Values from experiment

In the laboratory, TlCl (Pm-3m, CsCl type, X-ray density, 298 K) shows a density of 7 g/cm³.
According to lab measurements, TiS2 (polycrystal) has a density of 3.2 g/cm³.
According to lab measurements, U3Si2 (tetragonal) has a density of 12 g/cm³.
In the laboratory, NH4NO2 (solid, 288 to 298 K) shows a density of 1.7 g/cm³.
According to lab measurements, CeCO3F (bastnaesite) has a density of 4.8 g/cm³.
In the laboratory, Mg6Al2(CO3)(OH)16(H2O)4 (hydrotalcite-2H) shows a density of 2 g/cm³.
In the laboratory, Si3N4 (amorphous, film, deposited at 380 C, contains hydrogen (Si-H 12-16%, N-H 2-7%)) shows a density of 2.8 g/cm³.
According to lab measurements, Ca3Si2O7 (kilchoanite) has a density of 3 g/cm³.
In the laboratory, SiO2 (amorphous, glass) shows a density of 2.2 g/cm³.
In the laboratory, NaAlSi2O6(H2O) (analcime, monoclinic, calculated from monoclinic unit cell) shows a density of 2.3 g/cm³.
In the laboratory, OsC (hexagonal, phase not confirmed by later work) shows a density of 16 g/cm³.
According to lab measurements, Zn3In2S6 (hexagonal) has a density of 4.2 g/cm³.
According to lab measurements, ZrN (Fm-3m, B1) has a density of 7.1 g/cm³.
In the laboratory, Li2CO3 shows a density of 2.1 g/cm³.
In the laboratory, KSCN (Pbcm, orthorhombic) shows a density of 1.9 g/cm³.
In the laboratory, CaCO3 (Pnma, aragonite, calculated from unit cell) shows a density of 2.9 g/cm³.
In the laboratory, Cu (polycrystal, drawn wire) shows a density of 8.9 g/cm³.
According to lab measurements, C (hexagonal (graphite)) has a density of 2.2 g/cm³.
According to lab measurements, Cu2ZnGeS4 (orthorhombic) has a density of 4.3 g/cm³.
In the laboratory, Na3AlF6 (cryolite, monoclinic, 298 K) shows a density of 3 g/cm³.
According to lab measurements, LiAlSiO4 (eucryptite) has a density of 2.7 g/cm³.
According to lab measurements, SiO2 (amorphous, fused silica, fiber, nearly pure silica) has a density of 2.2 g/cm³.
In the laboratory, AgInTe2 (I-42d, chalcopyrite) shows a density of 6.1 g/cm³.
According to lab measurements, Ag6.504Hg0.912GeSe6 (β, cubic, calculated from X-ray cell) has a density of 7.3 g/cm³.